## KClO3 (473 K)
Experimental results
transition pressure: 0.758 GPa

## Si (I41/amd, beta-Sn, to simple hexagonal)
Experimental results
transition pressure: 13.5 GPa

## Se (monoclinic, to Se-III)
Experimental results
transition pressure: 12 GPa

## CaSi2O5 (P-1, triclinic titanite-related, to monoclinic A2/a titanite structure, approximate)
Experimental results
transition pressure: 0.2 GPa